Reported measurements

composition & method & activation energy of diffusion [eV] \\
\hline
Li (for Li) & experiment & 0.57 \\
LaF3 (for F) & experiment & 0.45 \\
K0.61Na0.39AlSi3O8 (alkali feldspar, in air, for Ba, along perpendicular to [001]) & experiment & 4.6639 \\
Al2O3 (R-3c, α (sapphire), undoped, for O, 1473 to 1773 K) & experiment & 5.8 \\
Ta (for C, 2473 to 2953 K) & experiment & 2.0902 \\
Ca0.67Na0.33Al1.67Si2.33O8 (plagioclase, in air, for Dy, along perpendicular to [010]) & experiment & 4.7779 \\
NaCl (Sr2+ from thin surface layer, very dilute, effective value, approximate fit, for Sr) & experiment & 1 \\
Al (for Al) & experiment & 1.3983 \\